Measured properties

compound	density (experimental) [g/cm³]
Yb2O3	9.17
Al3Fe (C2/m, monoclinic)	3.896
Mg2P2O7(H2O)3 (given as specific gravity)	2.56
Fe2(TeO3)2(SO4)(H2O)3 (Pna21, poughite, calculated from X-ray cell)	3.76
SiO2 (amorphous, Type II, flame-fused quartz)	2.203
BaGeOS2 (orthorhombic, calculated from X-ray cell)	3.925
AgFe2S3 (argentopyrite, 298 K)	4.269
SrF2 (cubic, 300 K)	4.277
MnTiO3 (R-3, pyrophanite, ilmenite type, 298 K)	4.605
Nd (α, hexagonal, 293 K)	7.004
SrSO4 (celestine)	3.97
LiAlSi2O6 (spodumene, specific gravity of mineral)	3.2
SiO2 (amorphous, film, ion beam sputtered, Spector coater)	2.34
FeI2 (given as specific gravity)	5.31
HgS (metacinnabar, 298 K)	7.65
K2Na4Ca3Ti2Be4Si12O38 (Fddd, odintsovite, calculated from X-ray cell)	2.91
K2S	1.74
AsS (P21/c, realgar, from unit cell)	3.554
Fe3C (cementite)	7.64
ZnO (point group 6mm)	5.68
H2 (hcp, 4 K)	0.088
CoO (cubic, 298 K)	6.44
Nb (bcc)	8.581
Y4S3(Si2O7) (100 K)	4.451